formula	elastic constant C14 (lab-measured) [GPa]
Te (trigonal, 293 K)	14
SiO2 (alpha quartz)	-18
Hg (rhombohedral, adiabatic, 83 K)	4.7
LiTaO3	-11
La3Ga5SiO14 (P321, langasite, 293 K)	14
SiO2 (quartz)	-18
Be2SiO4 (phenacite, 298 K)	0.1
La3Ga5.5Ta0.5O14 (langasite type)	14
SiO2 (quartz, right-handed quartz)	-18